Measured properties

AgPb3MnSb5S12 (uchucchacuaite, orthorhombic) by measurement -> unit cell a = 12.67 Å
SmFe10Si2 (I4/mmm, ThMn12 type) by measurement -> unit cell a = 8.47 Å, c = 4.75 Å
Mg2(OH)2(CO3)(H2O)3 (artinite) by measurement -> unit cell a = 16.66 Å, b = 3.14 Å, c = 6.2 Å
U3O7 (α, tetragonal, natural mineral sample) by measurement -> unit cell a = 5.46 Å, c = 5.4 Å
LaVO3 (orthorhombic, 298 K) by measurement -> unit cell a = 5.54 Å, b = 5.54 Å, c = 7.84 Å
Na3InF6 (α, monoclinic) by measurement -> unit cell a = 5.64 Å, b = 5.84 Å, c = 8.19 Å
Sm4Si2O7Se3 (tetragonal) by measurement -> unit cell a = 12.01 Å, c = 14.21 Å
NaAlSi2O6(H2O) (S6_1 type) by measurement -> unit cell a = 13.68 Å